Fe3NiAl10 (P63/mmc, Al5Co2 type) by measurement -> unit cell a = 7.65 Å, c = 7.61 Å
AgIO4 (I41/a, scheelite type) by measurement -> unit cell a = 5.381 Å, c = 12.044 Å
Fe2O3 (powder, α, supported on CeO2-Al2O3, crystallites 32-39 nm) by measurement -> unit cell a = 5.035 Å, c = 13.741 Å
Ag0.35Au0.65 (Fm-3m, fcc (A1), approximate composition, minimum of solid solution series) by measurement -> unit cell a = 4.076 Å
LaYO3 (orthorhombic) by measurement -> unit cell a = 6.052 Å, b = 5.936 Å, c = 8.512 Å
CdSe (P63mc, powder, wurtzite) by measurement -> unit cell a = 4.31 Å, c = 7.02 Å
Cu2HgSiSe4 (wurtz-stannite, 300 K) by measurement -> unit cell a = 7.968 Å, b = 6.818 Å, c = 6.571 Å
LaAlO3 (pseudocubic, pseudocubic cell, 298 K) by measurement -> unit cell a = 3.792 Å
CaAl2 (Fd-3m, Cu2Mg type) by measurement -> unit cell a = 8.038 Å
K (Im-3m, bcc (A2), 293 K) by measurement -> unit cell a = 5.318 Å
Bi2S3 (bismuthinite) by measurement -> unit cell a = 11.15 Å, b = 11.29 Å, c = 3.98 Å
U4O9 (cubic) by measurement -> unit cell a = 21.76 Å